Experimental results

formula & method & diffusion coefficient [cm²/s] \\
\hline
Fe (α, for C, 1173 K) & experiment & 3.6e-06 \\
Cu9S5 (low-temperature digenite, for Cu, 346 K) & experiment & 1.2e-10 \\